Ca3(PO4)2 (298 K) by measurement -> formation enthalpy -4120.8 kJ/mol
LuN (Fm-3m, rock salt) by measurement -> formation enthalpy -339 kJ/mol
Na3As (298.15 K) by measurement -> formation enthalpy -205 kJ/mol
Sm14W4O33 by measurement -> formation enthalpy -16863 kJ/mol
SrSO4 (orthorhombic) by measurement -> formation enthalpy -1467 kJ/mol
UO2SeO3 (α, 298.15 K) by measurement -> formation enthalpy -1522 kJ/mol
TiO2 (298 K) by measurement -> formation enthalpy -945 kJ/mol
LiN3 by measurement -> formation enthalpy 11 kJ/mol